Measured properties

[measured] FeOCl (rhombic, 298 K): formation enthalpy = -408.4 kJ/mol
[measured] KWCl6: formation enthalpy = -996 kJ/mol
[measured] CuSO4(H2O)5 (triclinic, 298 K): formation enthalpy = -2278.2 kJ/mol
[measured] P (red, relative to white phosphorus, 298 K): formation enthalpy = -18.41 kJ/mol
[measured] VI2 (298 K): formation enthalpy = -263.8 kJ/mol
[measured] AuPb2 (tetragonal, 298 K): formation enthalpy = -6.3 kJ/mol
[measured] Pb3O4 (298 K): formation enthalpy = -719 kJ/mol
[measured] BeCl2 (298 K): formation enthalpy = -490 kJ/mol
[measured] UO2(NO3)2 (298 K): formation enthalpy = -1377.4 kJ/mol
[measured] Sn (grey (II), 298 K): formation enthalpy = -2.09 kJ/mol
[measured] CaSO4 (298 K): formation enthalpy = -1430 kJ/mol
[measured] Ba(OH)2(H2O)8 (298 K): formation enthalpy = -3350 kJ/mol
[measured] CdTe (298.15 K): formation enthalpy = -100.7 kJ/mol
[measured] ScS (Fm-3m, NaCl type, 298 K): formation enthalpy = -413 kJ/mol
[measured] Na2MoO4: formation enthalpy = -1467.7 kJ/mol
[measured] AlF3 (298 K): formation enthalpy = -1499 kJ/mol